Values from experiment

By experiment, one obtains for SrS (Fm-3m, NaCl type) a zone-centre LO phonon of 284 cm⁻¹.